formula	saturation moment per atom (experimental) [μB]
Ho (P63/mmc, hcp)	10
Gd (P63/mmc, hcp)	7.5
La0.85Ba0.15Fe0.08Mn0.92O3 (perovskite, maximum field 2 T, 10 K)	0.6
Mn2Sb (P4/nmm, Cu2Sb type)	0.58
Co (P63/mmc, hcp, 0 K)	1.7
Ag2NiFeF7 (weberite type)	0.19
BaNiFe17O27 (W-type hexagonal ferrite, 0 K)	0.48
CrTe	1.2
Mg1.1Fe1.8Ti0.1O4 (Fd-3m, polycrystal, spinel, quenched from 900 C)	0.25
Fe0.9N0.1 (α')	2.2
YFe0.8Mn1.2 (extrapolated to 0 K from 80 K)	0.13
GdCo2 (Fd-3m, MgCu2 type)	1.6
Mg1.2Fe1.6V0.2O4 (Fd-3m, spinel, slowly cooled)	0.15
Co2CrAl (film, B2-type disordered sputtered film, reduced by disorder)	0.25
Ni41Co9Mn31.5Ga18.5 (martensite, spontaneous moment from magnetization)	0.43
Mn3Ga (I4/mmm, D0_22)	0.1